Laboratory data

compound	Vickers hardness (experimental) [kgf/mm²]
Ti0.889Fe0.042Al0.069 (β, quenched from beta field, composition converted from nominal wt%)	355
MnO2 (pyrolusite, natural mineral, mean, isotropic sections)	279
Mo0.8424Os0.1576 (77 K)	716
SiC (microhardness)	2900
W (annealed, approximate guide value)	350
TiN (film, ion-plated PVD coating, 3-8 um thick)	2300
Al2O3 (hexagonal, microhardness)	2100
W2C (P63/mmc, hexagonal, Fe2N type)	3000
Pd (electrodeposited)	350
W (polycrystal, sintered rod, approximate)	430
HfO2	1500
WC (HV1, average value)	2400